Laboratory data

compound & method & Debye temperature [K] \\
\hline
Cr (calorimetric) & experiment & 480 \\
Pt (from the -2 moment of the phonon spectrum (Debye-Waller type)) & experiment & 231 \\
CdSb (Pbca, orthorhombic, 80 K) & experiment & 180 \\
LuNi2B2C (calorimetric, 1.5 to 100 K) & experiment & 360 \\
Li2Pd3B (P4332, cubic, normal state in field above Hc2, calorimetric) & experiment & 202 \\
Ti0.957Mo0.043 (ω, calorimetric) & experiment & 420 \\
Gd (α, at 0 K, elastic) & experiment & 182 \\
W (from specific heat at very low temperatures, calorimetric) & experiment & 405 \\